Laboratory data

| formula | density [g/cm³], measured |
|---|---|
| Ag2O2 (293 K) | 7.44 |
| Ag0.8Pd0.2 | 10.7 |